Values from experiment

composition, source, unit cell
"Ba7.77Al15.16Si31.07 (polycrystal, clathrate, 298 K)", lab-measured, a = 10.64 Å
Ce3B2N4 (orthorhombic), lab-measured, b = 6.319 Å
FeBe5 (related to Cu2Mg type (C15)), lab-measured, a = 5.88 Å
Ti3B4 (Ta3B4 type), lab-measured, b = 13.72 Å
TiC0.7, lab-measured, a = 4.322 Å
PrBa2Cu3O7 (orthorhombic), lab-measured, "a = 3.88 Å, b = 3.93 Å, c = 11.74 Å"
"Ag2F (P-3m1, anti-CdI2 type)", lab-measured, a = 2.989 Å
"TiAl (P4/mmm, L1_0)", lab-measured, a = 3.998 Å
"Rh2O3 (III, orthorhombic Pbca, 298 K)", lab-measured, "a = 5.149 Å, b = 5.436 Å, c = 14.688 Å"
"Cs2NaFeF6 (Fm-3m, elpasolite, metastable high-pressure phase)", lab-measured, a = 8.739 Å
"EuNiO3 (GdFeO3 type, Pbnm setting)", lab-measured, "a = 5.295 Å, b = 5.468 Å, c = 7.54 Å"
"Fe3Mo3C (M6C carbide, precipitate in Fe-Ni-Cr-Mo steel, suggested formula)", lab-measured, a = 11.11 Å
"SmMnO3 (orthorhombic perovskite, from nitrate solution, oxygen content not analysed)", lab-measured, "a = 5.359 Å, b = 5.843 Å, c = 7.482 Å"
K2Mo9S11 (R-3), lab-measured, "a = 9.27 Å, c = 35.97 Å"
"AuIn2 (Fm-3m, fluorite, 298 K)", lab-measured, a = 6.52 Å
"Pb6Ca2Na2(PO4)6 (P63/m, apatite)", lab-measured, "a = 9.66 Å, c = 7.082 Å"
ZnSe (298 K), lab-measured, a = 5.67 Å
"Ti0.625Rh0.375 (Pm-3m, CsCl type, annealed 1200 C)", lab-measured, a = 3.12 Å
"CdP2 (α, orthorhombic, 300 K)", lab-measured, "a = 9.9 Å, b = 5.408 Å"
(PNCl2)4 (E1_4 type), lab-measured, "a = 10.83 Å, c = 5.95 Å"
NH4VBP2O8(OH) (monoclinic), lab-measured, "a = 9.425 Å, b = 8.269 Å, c = 9.697 Å"
La(OH)2Cl (1s monoclinic), lab-measured, a = 6.325 Å
"LiCuCoF6 (P42/mnm, rutile)", lab-measured, "a = 4.609 Å, c = 3.105 Å"
K3P3O9, lab-measured, "a = 11.074 Å, b = 11.965 Å, c = 7.35 Å"